As measured, KAlSiO4 (at 589 nm, α, crystalline phase formed by heating muscovite at 1100 C, least principal value) is found to have a refractive index of 1.5.